By experiment, one obtains for CuCr2O4 (spinel, 4 K) a saturation moment per atom of 0.103 μB. By experiment, one obtains for Dy (α′, along a, 0 K) a saturation moment per atom of 10.33 μB. By experiment, one obtains for Ba2Co2Fe28O46 (X-type hexaferrite) a saturation moment per atom of 0.594 μB. Measurements on CeFe10SiC0.5 (I41/amd, powder, BaCd11 type, 300 K) yield a saturation moment per atom of 0.52 μB. Measurements on Nd2Fe14BH4.9 (300 K) yield a saturation moment per atom of 1.56 μB. Measurements on NiFeCrO4 (spinel, 4 K) yield a saturation moment per atom of 0.057 μB. Measurements on CoFe2O4 (film, spinel, 180 nm continuous film, in the basal plane, 10 K) yield a saturation moment per atom of 0.324 μB. By experiment, one obtains for Sr1.85Nd0.15FeMoO6 (I4/m, polycrystal, tetragonal double perovskite, 5 K) a saturation moment per atom of 0.311 μB. By experiment, one obtains for Sr1.85Sm0.15FeMoO6 (I4/m, polycrystal, tetragonal double perovskite, 100 K) a saturation moment per atom of 0.266 μB. By experiment, one obtains for Mg5Fe3SbO12 (Fd-3m, polycrystal, spinel) a saturation moment per atom of 0.139 μB. Measurements on MnSb (absolute saturation, 0 K) yield a saturation moment per atom of 1.75 μB. Measurements on Gd0.8Nd0.2Co5 yield a saturation moment per atom of 0.533 μB. By experiment, one obtains for Au2MnAl (L21, spontaneous magnetisation at 4.2 or 5 K) a saturation moment per atom of 1.05 μB. By experiment, one obtains for SmFeNi4 a saturation moment per atom of 0.387 μB. Measurements on Mn1.78Ti1.22O4 (Fd-3m, spinel) yield a saturation moment per atom of 0.134 μB. Measurements on EuS (0 K) yield a saturation moment per atom of 3.44 μB. By experiment, one obtains for Fe3Se4 (ordered NiAs type) a saturation moment per atom of 0.0986 μB. By experiment, one obtains for ErPd2Si (Pnma, Fe3C type) a saturation moment per atom of 1.66 μB. Measurements on CuCr2Te4 (spinel) yield a saturation moment per atom of 0.704 μB. By experiment, one obtains for Fe2.875Cr0.125Al0.5Si0.5 (powder, total moment from refined site moments, 298 K) a saturation moment per atom of 1.25 μB. Measurements on YFe2 yield a saturation moment per atom of 0.967 μB. Measurements on GdFe5 (hexagonal) yield a saturation moment per atom of 0.833 μB. By experiment, one obtains for Er6Mn23 a saturation moment per atom of 1.59 μB. Measurements on Fe (amorphous) yield a saturation moment per atom of 1.4 μB. By experiment, one obtains for Lu3Fe5O12 (Ia-3d, garnet, saturation moment at 0 K, 0 K) a saturation moment per atom of 0.253 μB. By experiment, one obtains for Gd2Co17 a saturation moment per atom of 0.758 μB. Measurements on Pr2Fe4Co10BH3.7 (magnetization at 20 kOe, 77 K) yield a saturation moment per atom of 1.24 μB. By experiment, one obtains for RbFeF3 (weak spontaneous moment, 1.46 K) a saturation moment per atom of 0.103 μB. Measurements on CeFeNi4 yield a saturation moment per atom of 0.503 μB. Measurements on TbCo3B2 yield a saturation moment per atom of 1.15 μB. By experiment, one obtains for MnAu4 (ordered face-centred tetragonal) a saturation moment per atom of 0.83 μB. By experiment, one obtains for ZnNiMnO4 (spinel) a saturation moment per atom of 0.124 μB.